Values from experiment

formula, source, defect level above the valence band [eV]
"Si (donor, for Ni)", experimental, 0.14
"C (diamond, acceptor, substitutional, for B)", experimental, 0.37
"GaSb (acceptor, for Zn)", experimental, 0.024
Ge (for Cu), experimental, 0.33
"CdTe (zinc blende, acceptor, As on Te site, charge state -, for As)", experimental, 0.1
"Si (substitutional, for Cu)", experimental, 0.41
"Si (0/+, interstitial Cr, for Cr-B pair)", experimental, 0.28
"ZnO (acceptor, shallow state, for Li)", experimental, 0.15
"Ge (acceptor, substitutional, for In)", experimental, 0.011
"GaAs (acceptor (-/0), substitutional on cation site, for Ti)", experimental, 1.3
"Ge (acceptor, for Mn, 300 K)", experimental, 0.16
"GaN (film, acceptor, thermal activation, MBE-grown, for Mg)", experimental, 0.16
"SiC (P63mc, 6H, acceptor, one of inequivalent lattice sites, for Ga)", experimental, 0.32
"GaAs (simple acceptor, ionization energy, for Cd)", experimental, 0.03
Ge (for Mn), experimental, 0.14
Si (for AgHx complex), experimental, 0.28
"ZnGeP2 (acceptor, for Cu)", experimental, 0.3
"Si (donor, pair axis <111>, for Cr-Al pair)", experimental, 0.45
"CdSe (single donor (0/+), for Co)", experimental, 0.15
"GaN (Fe3+/Fe2+ charge transfer level, Ga site, for Fe)", experimental, 2.9
"Si (hole trap, for Fe_i-V complex (interstitial Fe, vacancy))", experimental, 0.33
"InP (acceptor, neutral Mn2+(d5)+hole, for Mn)", experimental, 0.22
"Si (double donor (+/++), interstitial, for Mn)", experimental, 0.25
"GaN (acceptor, irradiated n-type, for Ga vacancy)", experimental, 1